Reported measurements

Ta (for Ta, 1523 to 2473 K) was studied experimentally, and its activation energy of diffusion equals 98.7 kcal/mol. As measured, U (Im-3m, polycrystal, γ, for Zr, 1073 to 1273 K) is found to have an activation energy of diffusion of 16.5 kcal/mol.